| Material | Eg (eV) |
|---|---|
| SrRbFe₄As₄ | 0 |
| Rb₄GeP₄Se₁₂ | 2.0 |